[experimental] Pt0.697Ir0.303 (1373 K): shear modulus = 72.5 GPa
[experimental] Be (polycrystal): shear modulus = 136 GPa
[experimental] KAl3Si3O10(OH)2 (muscovite, isotropic mean value for mineral): shear modulus = 31.6 GPa
[experimental] C (Fd-3m, diamond): shear modulus = 505 GPa